Laboratory data

## MnMo4S5
Measured results
Curie-Weiss temperature: -50 K

## UN
Measured results
Curie-Weiss temperature: -247 K